Measured properties

[measured] LiIO3 (at 1064 nm, hexagonal, in the basal plane): refractive index = 1.9
[measured] Al2SiO4F2 (at 486 nm, topaz, natural crystal, least principal value): refractive index = 1.6
[measured] Bi2Nd2Ti3O12 (film, at 532 nm): refractive index = 2.3
[measured] NaAl(SiO3)2 (C2/c, at 589 nm, jadeite, greatest principal value): refractive index = 1.7
[measured] NaAlSi2O6 (at 589 nm, jadeite, middle principal value): refractive index = 1.7
[measured] C (Fd-3m, diamond, average over visible range): refractive index = 2.4
[measured] SiO2 (amorphous, film, at 632.8 nm, approximate, laser CVD film, N <4 at.%, C <2 at.%): refractive index = 1.5
[measured] C (Fd-3m, at 610 nm, diamond, 298 K): refractive index = 2.4
[measured] ZnSe (at 600 nm): refractive index = 2.6
[measured] Au (film, at 650 nm, evaporated mirror coating): refractive index = 0.14
[measured] PbTe (film, infrared, wavelengths beyond 3.5 um): refractive index = 5.7
[measured] KClO3 (at 589 nm, monoclinic, least principal value): refractive index = 1.4